Reported measurements

Fe0.513Co0.487 (powder, average field, ball-milled nanocrystalline, 50 wt% Co, for Fe, 300 K) by measurement -> hyperfine field 35 T
GdCo11.8Fe0.2B6 (18h site, sextet h1, for Fe, 4.2 K) by measurement -> hyperfine field 14.8 T
Mg0.756Mn0.244Fe2O4 (powder, for Fe) by measurement -> hyperfine field 42.7 T
Fe2O3 (α, component of multiphase laser-deposited sample, for Fe, 298 K) by measurement -> hyperfine field 51.5 T
EuFe1.8Ni0.2As2 (transferred field at nonmagnetic Fe, for Fe, 4.2 K) by measurement -> hyperfine field 1.4 T
Ni (dilute implanted 91mY impurity in Ni host, for Y, 0.01 K) by measurement -> hyperfine field 5.95 T
EuFe2(As0.72P0.28)2 (transferred field at Fe nucleus, Eu sublattice ordered, for Fe, 4.2 K) by measurement -> hyperfine field 1.2 T
GdMnSi (dilute 119Sn impurity probe, for Sn, 5 K) by measurement -> hyperfine field 27.6 T